Measured properties

Experiments find that DyFe3(BO3)4 (P3121, powder, Dy-O7, 11B-enriched, for Dy-O, 300 K) has a bond length of 2.4 Å.

Experiment gives Fe (Fm-3m, γ (fcc), for Fe-Fe) a bond length of 2.6 Å.

Experiment gives LiFePO4 (Pnma, olivine, to O(1) site, for Fe-O) a bond length of 2.2 Å.

Experiments find that Cs2PdF6 (for Pd-F) has a bond length of 1.9 Å.

Experiments find that SiO2 (Cc, α-tridymite, Si7 site, mean over SiO4 tetrahedron, for Si-O) has a bond length of 1.6 Å.

Experiments find that Y2Ti2O7 (Fd-3m, pyrochlore, for Ti-O) has a bond length of 2 Å.

Experiment gives Na2NpO4 (Cmmm, α, shorter neptunyl bond (2x), for Np-O) a bond length of 1.9 Å.

Experiment gives BaCrO3 (R-3m, 27R, Cr(5)-O(5), for Cr-O) a bond length of 2 Å.

Experiment gives BaCl2 (PbCl2 type, mean over 9 neighbours, for Ba-Cl) a bond length of 3.2 Å.

Experiment gives Ba0.9La0.1Zr0.25Sn0.25In0.5O2.93H0.26 (hydrated at 250 °C, for (Ba,La)-O, 298 K) a bond length of 3 Å.

Experiment gives ErCo2Si2 (I4/mmm, ThCr2Si2 type, for Si-Si) a bond length of 2.5 Å.

Experiment gives Ca2VO4Cl (Pbcm, spodiosite, shortest, Ca(2)-Cl, for Ca-Cl) a bond length of 2.8 Å.

Experiment gives KMnF4(H2O) (shortest equatorial Mn-F of distorted octahedra, for Mn-F, 1.5 K) a bond length of 1.8 Å.

Experiments find that Cs2GeP4O13 (P-1, Cs2TiP4O13 type, P4 site, shortest (terminal) bond, for P-O) has a bond length of 1.5 Å.

Experiments find that MgSiO3 (perovskite, mean over the six bonds of the octahedral site, for Si-O) has a bond length of 1.8 Å.

Experiments find that LiCr3O8 (octahedral site shared randomly by Cr(III) and Li, for Cr-O) has a bond length of 2 Å.

Experiment gives ZnTe (F-43m, zinc blende, for Zn-Te) a bond length of 2.6 Å.

Experiments find that YBa2Cu4O8 (Cmmm, Y-124, Ba-O1 bond, four equal, for Ba-O) has a bond length of 2.7 Å.

Experiments find that Mg2SiO4 (Pnma, forsterite, mean over SiO4 tetrahedron, for Si-O, 1323 K) has a bond length of 1.6 Å.

Experiment gives Li5AlO4 (Pmmn, β, for Al-O) a bond length of 1.8 Å.

Experiments find that Nb3Au (Pm-3n, A15, for Nb-Nb) has a bond length of 2.6 Å.

Experiments find that ZrSiO4 (I41/amd, zircon, for Zr-O) has a bond length of 2.1 Å.

Experiment gives NaCl (Fm-3m, NaCl type, derived from lattice parameter, for Na-Cl) a bond length of 2.8 Å.

Experiments find that Zr(SO4)2(H2O) (P-1, γ, S(1)-O(7), for S-O) has a bond length of 1.5 Å.